Laboratory data

[experimental] CaCO3 (calcite, in the basal plane): static permittivity = 8.5
[experimental] NH4NO3 (solid): static permittivity = 7.1
[experimental] Ba2NaNb5O15 (orthorhombic, along c, 303 K): static permittivity = 51
[experimental] Sr5Ta4O15 (ceramic, microwave frequency): static permittivity = 44
[experimental] CaNb2O6 (5 to 500 kHz, along a, 298 K): static permittivity = 23
[experimental] Ba3Zn0.993Nb1.986W0.014O9 (ceramic, microwave frequency): static permittivity = 39
[experimental] CaTiO3: static permittivity = 175
[experimental] BaTi0.85Sn0.15O3 (ceramic): static permittivity = 1590
[experimental] CaMg(CO3)2 (dolomite, long-wave electrical value, along c): static permittivity = 6.8
[experimental] S (100 Hz to 1 kHz, along a, 298 K): static permittivity = 3.8
[experimental] Be3Al2Si6O18 (beryl, 1 s charging time, strongly time-dependent, in the basal plane): static permittivity = 7.6
[experimental] Ba0.95Bi0.025Na0.025TiO3 (ceramic, at 1 kHz, 298 K): static permittivity = 2210
[experimental] NH4H2PO4 (deuterated (ND4D2PO4), along c, 300 K): static permittivity = 24
[experimental] Pb(Zn0.3067Nb0.6133Ti0.08)O3 (constant stress, poled along [001], along [001]): static permittivity = 7000
[experimental] Pb3O4 (at 400 MHz): static permittivity = 18
[experimental] UO2 (298 K): static permittivity = 24
[experimental] (NH4)2BeF4 (deuterated (ND4), along b, 298 K): static permittivity = 9
[experimental] CaZr0.985Ti0.015O3 (ceramic, microwave/millimetre-wave frequency): static permittivity = 29
[experimental] KH2PO4 (paraelectric, point group -42m, clamped (constant strain), in the basal plane): static permittivity = 44
[experimental] KCl: static permittivity = 5
[experimental] Ca4ZnNb2TiO12 (ceramic, at 4.2458 GHz): static permittivity = 40
[experimental] MnWO4 (component eps33, 5-500 kHz, 298 K): static permittivity = 16
[experimental] Al2O3 (film, anodized, typical value, at 60 Hz): static permittivity = 8.5
[experimental] Mg2TiO4 (ceramic, at microwave frequency): static permittivity = 15